Task: give the experimental result for Fe7S8 (4C pyrrhotite, monoclinic, pseudo-hexagonal superstructure axes).
Answer: unit cell a = 6.865 Å, c = 22.72 Å